Laboratory data

composition	density (measured) [g/cm³]
AgI (F-43m, sphalerite)	5.67
KFe(SO4)2(H2O) (krausite, specific gravity)	2.84
CaCuSi4O10 (P4/ncc, cuprorivaite, synthetic, from X-ray cell)	3.09
Ni (near STP)	8.912